In the laboratory, Au shows a Poisson's ratio of 0.42. According to lab measurements, Al2O3 (ceramic) has a Poisson's ratio of 0.232. In the laboratory, Al70.4Pd21.2Mn8.4 (icosahedral quasicrystal) shows a Poisson's ratio of 0.256. In the laboratory, CsBr (Pm-3m) shows a Poisson's ratio of 0.28. In the laboratory, Ir (Fm-3m, fcc, annealed, 298 K) shows a Poisson's ratio of 0.262. According to lab measurements, Al (fcc) has a Poisson's ratio of 0.345. According to lab measurements, Mg1.8Fe0.2SiO4 (olivine, isotropic aggregate average, 1400 K) has a Poisson's ratio of 0.259. In the laboratory, TiNiSn (polycrystal, half-Heusler, hot-pressed) shows a Poisson's ratio of 0.271. In the laboratory, GaP (298 K) shows a Poisson's ratio of 0.305. According to lab measurements, KBr0.765I0.235 (Fm-3m, rock salt, Hill average of single-crystal constants, 300 K) has a Poisson's ratio of 0.278. In the laboratory, SrF2 (polycrystal, cubic, isotropic average from single-crystal data, 293 K) shows a Poisson's ratio of 0.29. According to lab measurements, BaFe12O19 (P63/mmc, magnetoplumbite, 293 K) has a Poisson's ratio of 0.3. In the laboratory, MgCO3 (magnesite) shows a Poisson's ratio of 0.247. In the laboratory, Si3N4 (reinforcement particles) shows a Poisson's ratio of 0.27. According to lab measurements, Si (typical value) has a Poisson's ratio of 0.22. In the laboratory, SiO2 (amorphous, fused silica, silica optical fiber) shows a Poisson's ratio of 0.17. According to lab measurements, Si3N4 (amorphous, film, LPCVD, 4-8 at% H) has a Poisson's ratio of 0.27. According to lab measurements, TiFe1.33Sb (polycrystal, half-Heusler, hot-pressed) has a Poisson's ratio of 0.25. According to lab measurements, Ta (fiber) has a Poisson's ratio of 0.342. In the laboratory, MgAl2O4 (Fd-3m, spinel, 293 K) shows a Poisson's ratio of 0.27. In the laboratory, TiN (cubic) shows a Poisson's ratio of 0.19. According to lab measurements, ZrC (polycrystal, cubic, isotropic average from single-crystal data, 293 K) has a Poisson's ratio of 0.196. In the laboratory, Al (-S12/S11, from single-crystal elastic constants, along [100], 298 K) shows a Poisson's ratio of 0.38. In the laboratory, W (polycrystal, bcc, cast, 1970 K) shows a Poisson's ratio of 0.288. According to lab measurements, Si (isotropic aggregate from single-crystal elastic constants) has a Poisson's ratio of 0.223. In the laboratory, Ir shows a Poisson's ratio of 0.246. In the laboratory, Al (Fm-3m, α-Al, fcc) shows a Poisson's ratio of 0.34. In the laboratory, Na0.52WO3 (cubic, Hill average of single-crystal elastic constants, 521 K) shows a Poisson's ratio of 0.242. In the laboratory, Ni (polycrystal, unmagnetised, hard, approximate, 293 K) shows a Poisson's ratio of 0.306. In the laboratory, CaF2 (Fm-3m, fluorite, from stiffness constants, along [100]) shows a Poisson's ratio of 0.21. According to lab measurements, NaI (polycrystal, cubic, polycrystal average from single-crystal data, 293 K) has a Poisson's ratio of 0.27. In the laboratory, Pd (Fm-3m, fcc, annealed, 298 K) shows a Poisson's ratio of 0.394.